Experimental results

By experiment, one obtains for Na2CoAl10O17 (R-3m, β"-alumina, idealized formula, sample Na- and Co-deficient) a unit cell of a = 5.615 Å, c = 33.712 Å.
By experiment, one obtains for Fe0.911O (Fm-3m, rock-salt) a unit cell of a = 4.282 Å.
Measurements on Cu2GeTe3 (diamond type) yield a unit cell of a = 5.95 Å.
Measurements on LiCoO2 (R-3m, powder, hydrothermal, 200 C, 150 nm platelets) yield a unit cell of a = 2.813 Å, c = 14.042 Å.
Measurements on ScNi4Au (F-43m, powder, MgSnCu4 type) yield a unit cell of a = 6.828 Å.
By experiment, one obtains for LiMg0.5Ti1.5O4 (spinel) a unit cell of a = 8.37 Å.
By experiment, one obtains for Na6CaZrSi6O18 (R-3m, zirsinalite, doubled c also reported) a unit cell of c = 13.11 Å.
Measurements on Li8Ba12N6Na15 (R-3m, 293 K) yield a unit cell of a = 12.341 Å.
Measurements on Au7Ga (α', Nd type) yield a unit cell of a = 2.874 Å.
Measurements on BaThO3 (powder, cubic perovskite, sample analysis showed excess BaO) yield a unit cell of a = 4.496 Å.
By experiment, one obtains for La(BO2)3 (monoclinic) a unit cell of a = 6.509 Å, b = 8.172 Å, c = 7.983 Å.
By experiment, one obtains for Nb3Al (Pm-3n, Cr3Si type) a unit cell of a = 5.184 Å.
By experiment, one obtains for LaGa2 (P6/mmm, AlB2 type) a unit cell of a = 4.32 Å, c = 4.396 Å.
By experiment, one obtains for ZrB (fcc) a unit cell of a = 4.66 Å.
Measurements on (LaS)1.14NbS2 (misfit layer, NbS2 sublattice of misfit compound) yield a unit cell of a = 3.31 Å, b = 5.793 Å, c = 23.043 Å.
By experiment, one obtains for Tc (hP2, 298 K) a unit cell of a = 2.738 Å, c = 4.394 Å.
Measurements on Mn3Cr2Ge3O12 (Ia-3d, garnet) yield a unit cell of a = 12.027 Å.
By experiment, one obtains for Ni6SnS2 (butianite, tetragonal) a unit cell of a = 3.65 Å, c = 18.141 Å.
Measurements on TiO (Fm-3m, NaCl structure, about 16% of lattice sites vacant) yield a unit cell of a = 4.162 Å.
Measurements on Tl4S3 (β, synthetic) yield a unit cell of a = 7.72 Å, b = 12.98 Å, c = 7.96 Å.
By experiment, one obtains for LaMn2O5 a unit cell of a = 7.689 Å, b = 8.714 Å, c = 5.727 Å.
By experiment, one obtains for Cu11.5Sn0.5Sb4S13 (cubic) a unit cell of a = 10.365 Å.
Measurements on NaReF6 (cubic) yield a unit cell of a = 8.18 Å.
By experiment, one obtains for Nd2NiO4 (tetragonal) a unit cell of a = 3.81 Å, c = 12.31 Å.